Zn0.98Ti0.02O (P63mc, powder, wurtzite, nominal composition, Zn2TiO4 second phase reported in samples) was studied experimentally, and its unit cell equals c = 5.21 Å.

As measured, Na6Al6Si30O72(H2O)32 (clinoptilolite, I2/m setting) is found to have a unit cell of a = 7.41 Å, b = 17.89 Å, c = 15.85 Å.

BaSr2NpO6 (perovskite) was studied experimentally, and its unit cell equals a = 8.73 Å.

LiAlTiO4 (spinel, Li on tetrahedral sites) was studied experimentally, and its unit cell equals a = 8.34 Å.

Mg(BH4)2 (β) was studied experimentally, and its unit cell equals a = 37.05 Å, b = 18.49 Å, c = 10.86 Å.

NdInAu (P-62m, powder, Fe2P type) was studied experimentally, and its unit cell equals a = 7.72 Å, c = 4.13 Å.

CrCl3 (CrCl3 type) was studied experimentally, and its unit cell equals a = 6 Å, c = 17.3 Å.

As measured, FeTa2O6 (tapiolite) is found to have a unit cell of a = 4.75 Å.

As measured, CuY (Pm-3m, CsCl type, 298 K) is found to have a unit cell of a = 3.48 Å.

TiN (powder, face-centred cubic) was studied experimentally, and its unit cell equals a = 4.25 Å.

As measured, HYBa2Cu3O6.7 (after hydrogenation) is found to have a unit cell of c = 11.71 Å.

As measured, Zr0.1Ce0.9O2 (cubic, hydrothermally treated at 1400 C) is found to have a unit cell of a = 5.39 Å.

As measured, Pb3(SeO3)Cl4(H2O) (orlandiite, triclinic) is found to have a unit cell of a = 8.14 Å.

As measured, Mn3Si (Fm-3m, DO3) is found to have a unit cell of a = 5.72 Å.

CuAl2O4 (Fd-3m, spinel) was studied experimentally, and its unit cell equals a = 8.06 Å.

As measured, CuS (covellite, hexagonal) is found to have a unit cell of a = 3.8 Å, c = 16.43 Å.

As measured, Bi4O7 (triclinic pyrochlore-type) is found to have a unit cell of a = 10.41 Å, b = 11.11 Å, c = 10.72 Å.

As measured, Tl1.9Ba2Cu1.1O6.4 (Tl2021, face-centered orthorhombic) is found to have a unit cell of a = 5.45 Å, b = 5.49 Å, c = 23.17 Å.

As measured, (NH4)2LiBi(NO2)6 is found to have a unit cell of a = 10.65 Å.

Am (Fm-3m, β, high-temperature phase) was studied experimentally, and its unit cell equals a = 4.89 Å.

As measured, YBa3B9O18 (P63/m) is found to have a unit cell of a = 7.18 Å, c = 16.97 Å.

As measured, NiP2 (NiP2 type, monoclinic) is found to have a unit cell of c = 6.07 Å.

Pb2SiS4 (monoclinic) was studied experimentally, and its unit cell equals a = 6.47 Å.

Eu1.1Mo6S8 (triclinic, 10 K) was studied experimentally, and its unit cell equals a = 6.47 Å, b = 6.62 Å, c = 6.57 Å.

As measured, Ga2Se3 is found to have a unit cell of a = 6.66 Å, b = 11.65 Å, c = 6.65 Å.

As measured, NdGeAl (I41/amd, α-ThSi2 type) is found to have a unit cell of a = 4.27 Å, c = 14.66 Å.

Ti0.84Al0.08Ga0.08 (α (hcp), annealed at 1270 C for 3 h) was studied experimentally, and its unit cell equals a = 2.91 Å, c = 4.66 Å.

As measured, TmTe0.7Se0.3 (film) is found to have a unit cell of a = 6.15 Å.

NaScBP2O6(OH)3(HO)PO3 (monoclinic) was studied experimentally, and its unit cell equals a = 5 Å, b = 12.43 Å, c = 15.83 Å.

UO3 (ε, triclinic) was studied experimentally, and its unit cell equals b = 3.84 Å, c = 4.17 Å.

Cu2O(SO4) (dolerophanite, monoclinic) was studied experimentally, and its unit cell equals a = 8.33 Å, b = 6.31 Å, c = 7.63 Å.

As measured, KMgF3 (perovskite (E2_1), indexed as cubic perovskite type) is found to have a unit cell of a = 4.01 Å.